Laboratory data

| formula | unit cell, measured |
|---|---|
| CoPt3 (cP4) | a = 3.831 Å |
| Cr23C6 (Fm-3m, D8_4) | a = 10.6 Å |
| UInAu2 (Heusler-type ordered CsCl-type, cubic, doubled Heusler-type cell, 300 K) | a = 6.969 Å |
| CsK2 (P63/mmc, MgZn2 type (C14)) | a = 9.065 Å, c = 14.755 Å |
| PbTiO3 (tetragonal perovskite) | a = 3.903 Å, c = 4.152 Å |
| K2Hg3Se4 (orthorhombic, 153 K) | a = 10.82 Å, b = 6.783 Å, c = 14.042 Å |
| Pu2O2S (P-3m1, La2O3 type) | a = 3.92 Å, c = 6.76 Å |
| Yb5Ga2Sb6 (orthorhombic) | a = 7.277 Å |
| CsNO3 (CsCl type, high-temperature form, above 161 C) | a = 4.49 Å |
| I0.79Co4Sb12 (Im-3, skutterudite) | a = 9.122 Å |
| Th2CH2 (P-3m1, hexagonal) | a = 3.816 Å, c = 6.302 Å |
| BeKPO4 (room-temperature form, tridymite-like) | a = 8.52 Å, b = 8.34 Å, c = 4.94 Å |